The band gap of Pd2YSn is 0 eV, as it is metallic.

SrPd2P2 has a band gap of 0 eV. It is a metal.

What is the band gap of Nb2PdS5? It has none, as it is a metal.

YbPd has a band gap of 0 eV. It is a metal.